Reported measurements

By experiment, one obtains for MoS2 (suspended nanosheets 5-20 layers thick, in the basal plane) a Young's modulus of 350 GPa.

Measurements on Zr (commercial purity, typical value, 298 K) yield a Young's modulus of 95 GPa.

By experiment, one obtains for SiO2 (amorphous, fibers) a Young's modulus of 73 GPa.

By experiment, one obtains for Cu0.7Zn0.3 (70/30 brass, 298 K) a Young's modulus of 105 GPa.

Measurements on LiF yield a Young's modulus of 110 GPa.

By experiment, one obtains for Cu0.72Zn0.28 (polycrystal, α) a Young's modulus of 100.03 GPa.

Measurements on Sn (polycrystal, 298 K) yield a Young's modulus of 53.94 GPa.

Measurements on Ti (tensile) yield a Young's modulus of 106 GPa.

Measurements on W (along [110]) yield a Young's modulus of 389 GPa.

Measurements on Ge (n-type, 1.5 ohm cm, along [111]) yield a Young's modulus of 155 GPa.

Measurements on Cd yield a Young's modulus of 62.6 GPa.

By experiment, one obtains for Cd a Young's modulus of 71 GPa.

By experiment, one obtains for Re (298 K) a Young's modulus of 475 GPa.

By experiment, one obtains for TiC0.91 (preferred value) a Young's modulus of 448 GPa.

Measurements on Al2O3 yield a Young's modulus of 379.3 GPa.

Measurements on Cu (oxygen-free copper, wrought, annealed, 298 K) yield a Young's modulus of 117 GPa.